## SiC (R3m, 15R, 0 K)
Experimental results
band gap: 3.02 eV

## AlP (cubic, indirect, 300 K)
Experimental results
band gap: 2.51 eV

## Hg0.55Cd0.45Te (300 K)
Experimental results
band gap: 0.52 eV

## GaAs (cubic, 0 K)
Experimental results
band gap: 1.52 eV

## Se (amorphous)
Experimental results
band gap: 2.22 eV

## MoSe2
Experimental results
band gap: 1.1 eV

## CdTe (direct, 300 K)
Experimental results
band gap: 1.43 eV

## Sr2FeNbO6 (cubic double perovskite)
Experimental results
band gap: 2.06 eV

## Pb3O4 (n-type)
Experimental results
band gap: 2.1 eV

## InSb (direct, optical absorption edge, 298 K)
Experimental results
band gap: 0.17 eV

## SrTiO3 (perovskite, indirect)
Experimental results
band gap: 3.2 eV

## AgAlO2 (β, cristobalite structure)
Experimental results
band gap: 2.95 eV

## AgCl (indirect)
Experimental results
band gap: 3.3 eV

## Ga0.51In0.49P (F-43m, film, zincblende, disordered regions, MOVPE layer on grooved GaAs, cathodoluminescence)
Experimental results
band gap: 1.92 eV

## BiOBr (P4/nmm, matlockite (PbFCl type), approximate)
Experimental results
band gap: 2.8 eV

## SiC (hexagonal)
Experimental results
band gap: 2.9 eV

## ZnSnO3 (R3c)
Experimental results
band gap: 3.4 eV

## ZnTe (F-43m, zinc blende, direct, at liquid nitrogen or helium temperature, reflectivity)
Experimental results
band gap: 2.37 eV

## Mg2Si (indirect, optical, 90 K)
Experimental results
band gap: 0.62 eV

## PbS (Fm-3m, rocksalt (B1))
Experimental results
band gap: 0.38 eV

## GaP (indirect, Gamma-X)
Experimental results
band gap: 2.35 eV

## K4Nb6O17 (layered compound)
Experimental results
band gap: 3.5 eV

## ZnGeN2 (Pna21, orthorhombic)
Experimental results
band gap: 3.3 eV

## LiYF4 (I41/a, scheelite)
Experimental results
band gap: 10.3 eV